Laboratory data

- Pu2Se3 (η, orthorhombic, Sb2S3 type): unit cell (measured) a = 4.1 Å, b = 11.1 Å, c = 11.32 Å
- Li2B4O7 (tetragonal): unit cell (measured) a = 9.47 Å, c = 10.26 Å
- Ca(NH4)3P3O10(H2O)2: unit cell (measured) a = 6.96 Å, b = 18.82 Å, c = 10.53 Å
- AgBiSr (P63/mmc, BeZrSi type): unit cell (measured) a = 4.88 Å, c = 8.48 Å
- ErGeAl (DyGeAl type): unit cell (measured) a = 4.1 Å, b = 10.34 Å, c = 5.84 Å
- Ru (hexagonal): unit cell (measured) a = 2.7 Å
- TmNi5Ge3 (YNi5Si3 type): unit cell (measured) a = 19.02 Å, b = 3.84 Å, c = 6.79 Å
- FeS (P63/mmc, β, NiAs type, 453 K): unit cell (measured) a = 3.46 Å, c = 5.79 Å
- Bi2O3 (α, monoclinic, 298 K): unit cell (measured) a = 5.85 Å, b = 8.16 Å, c = 7.51 Å
- Al2O3 (face-centred cubic): unit cell (measured) a = 7.92 Å
- PbSO4 (powder): unit cell (measured) a = 8.48 Å, b = 5.4 Å, c = 6.96 Å
- Cd(NH4)NaP2O7(H2O)3: unit cell (measured) a = 10.21 Å, b = 16.56 Å, c = 5.63 Å
- SiP2 (GeAs2 type): unit cell (measured) a = 13.97 Å, b = 10.08 Å, c = 3.44 Å
- BaTiO3 (P4mm, powder, tetragonal perovskite, 298 K): unit cell (measured) a = 4 Å, c = 4.03 Å
- Kr (Fm-3m, fcc): unit cell (measured) a = 5.64 Å
- La0.6Sr0.4FeO2.920 (powder, rhombohedral, air-quenched from 1100 C, hexagonal axes, 298 K): unit cell (measured) a = 5.53 Å, c = 13.51 Å